Measured properties

## ThO2 (sample density 9110 kg/m3, 1500 K)
Measured results
thermal conductivity: 2.7 W/(m K)

## Tm (polycrystal, 173.2 K)
Measured results
thermal conductivity: 16 W/(m K)

## KAlSi3O8 (microcline, 293 K)
Measured results
thermal conductivity: 2.9 W/(m K)

## UN (Fm-3m, NaCl type, 1273 K)
Measured results
thermal conductivity: 24 W/(m K)

## Ge33As12Se55 (amorphous)
Measured results
thermal conductivity: 0.25 W/(m K)

## Mo3Al
Measured results
thermal conductivity: 32 W/(m K)

## Cd (along c, 80 K)
Measured results
thermal conductivity: 91 W/(m K)

## FeSi2 (Cmce, polycrystal, β, Co and Al co-doped, bulk, 298 K)
Measured results
thermal conductivity: 4.5 W/(m K)

## Al2O3 (refractory material, 373.2 K)
Measured results
thermal conductivity: 28 W/(m K)

## Sb (solid at the melting point)
Measured results
thermal conductivity: 17 W/(m K)

## Al2O3 (sapphire, 1273 K)
Measured results
thermal conductivity: 8 W/(m K)

## Sm2Zr2O7 (973 K)
Measured results
thermal conductivity: 1.6 W/(m K)

## MgO (typical value, 373.2 K)
Measured results
thermal conductivity: 39 W/(m K)

## Cu0.706Zn0.294 (273 K)
Measured results
thermal conductivity: 106 W/(m K)

## C (diamond, CVD-grown wafer, 273 K)
Measured results
thermal conductivity: 2200 W/(m K)

## U
Measured results
thermal conductivity: 26 W/(m K)